{"formula": "Bi2S2.91Cl0.09 (polycrystal, elastic, 298 K)", "source": "lab-measured", "Debye temperature [K]": 193}